Bi (R-3m, Bi-I, to Bi-II, C2/m) was studied experimentally, and its transition pressure equals 2.5 GPa. I2 (bct iodine-III, to fcc iodine-IV) was studied experimentally, and its transition pressure equals 55 GPa. As measured, HgAl2Se4 (defect chalcopyrite, to disordered NaCl-type structure) is found to have a transition pressure of 15 GPa. Ge (Fd-3m, diamond, to Ge II (beta-tin structure)) was studied experimentally, and its transition pressure equals 11 GPa.